Experimental results

- In2Mo6Te6 (P63/m, powder, Tl2Mo6Se6 type, shortest of the cation-chalcogen distances, for In-Te): bond length (experimental) 3.5 Å
- ZnTe (F-43m, zinc blende, for Zn-Te): bond length (experimental) 2.6 Å
- ICl (P21/c, β, intramolecular, second of two inequivalent molecules, for I-Cl): bond length (experimental) 2.4 Å
- FeSO4(H2O)7 (mean of six in MeO6 octahedron, for Fe-O): bond length (experimental) 2.1 Å
- Al (Fm-3m, fcc, for Al-Al): bond length (experimental) 2.9 Å
- Cu16Fe4.3Zn1.7Sn4S24 (I222, stannoidite, metal-metal contact, interstitial Cu to Cu within x = 0 layer, for Cu-Cu): bond length (experimental) 2.7 Å
- PbO (for Pb-O): bond length (experimental) 2.3 Å
- RbAlSiO4 (Pna21, mean, for Si-O): bond length (experimental) 1.6 Å
- CoGa3 (P-4n2, CoGa3 type, Co-Ga(2), shortest Co-Ga, for Co-Ga): bond length (experimental) 2.4 Å
- MnSc2S4 (Fd-3m, spinel, for Sc-S): bond length (experimental) 2.6 Å
- Ni3Se2 (for Ni-Se): bond length (experimental) 2.4 Å
- Ne (fcc, low temperature, for Ne-Ne): bond length (experimental) 3.1 Å
- P (for P-P): bond length (experimental) 2.2 Å
- Se (amorphous, first RDF peak, for Se-Se): bond length (experimental) 2.3 Å
- NiAs2 (Pnnm, marcasite, two of the six metal-anion distances, for Ni-As): bond length (experimental) 2.3 Å
- Sc (P63/mmc, A3 (hcp), shorter of two near-neighbour distances, for Sc-Sc, 298 K): bond length (experimental) 3.3 Å
- ZrSiO4 (I41/amd, zircon, longer 4 of 8 bonds, for Zr-O): bond length (experimental) 2.3 Å
- FeCr2S4 (Fd-3m, spinel, for Cr-S): bond length (experimental) 2.4 Å
- Cu(OH)IO3 (Pnma, salesite, shorter of two in-plane distances, for Cu-O): bond length (experimental) 1.9 Å
- CsSb2Se4 (P-1, for Se-Se): bond length (experimental) 2.4 Å
- Se (P3121, trigonal, for Se-Se): bond length (experimental) 2.4 Å
- K2LiBO3 (C2, shortest of the three B-O bonds, for B-O): bond length (experimental) 1.4 Å
- Rh17S15 (Pm-3m, miassite, shortest Rh-Rh distance, 3d to 6e sites, for Rh-Rh): bond length (experimental) 2.6 Å
- CoAs2 (P21/c, arsenopyrite type, shorter, bonding metal-metal distance, for Co-Co, 298 K): bond length (experimental) 2.8 Å
- FeCr2O4 (chromite, mean of six cation-oxygen distances in octahedral site, for Cr-O): bond length (experimental) 2 Å
- Ba1.14Mo8O16 (Mo1-O2 capping, regular cluster, for Mo-O): bond length (experimental) 2.1 Å
- SnI4 (Pa-3, SnI4 type (D1_1), for Sn-I): bond length (experimental) 2.6 Å
- B (for B-B): bond length (experimental) 1.7 Å
- S2NSbF6 (corrected for thermal motion, riding model, for S-N): bond length (experimental) 1.5 Å
- MgNH4PO4(H2O)6 (Pmn21, struvite, Mg-O(W4), two bonds, for Mg-O): bond length (experimental) 2 Å
- Fe2SiO4 (Pnma, olivine, M1 site, mean of six, for Fe-O): bond length (experimental) 2.2 Å
- Bi2O3 (γ, shortest bond at octahedral 24f site, for Bi-O): bond length (experimental) 2.1 Å